Measurements on LiNbO3 yield an optical gap of 3.5 eV.
By experiment, one obtains for AgBr (indirect-exciton absorption threshold, with phonon emission, optical absorption, 4.2 K) an optical gap of 2.69 eV.
By experiment, one obtains for In2O3 (film, direct, sputtered film, ellipsometry) an optical gap of 3.3 eV.
Measurements on InSb (approximate value, 298 K) yield an optical gap of 0.17 eV.
Measurements on LiNbO3 (onset of fundamental absorption, approximate) yield an optical gap of 3.8 eV.
Measurements on V2O5 (E parallel to c, along c) yield an optical gap of 2.34 eV.
By experiment, one obtains for CaV2O4 (onset of optical conductivity, optical conductivity from reflectivity) an optical gap of 0.07 eV.
Measurements on CuGe2P3 (F-43m, powder, E1, F-43m, diffuse reflection, 300 K) yield an optical gap of 0.9 eV.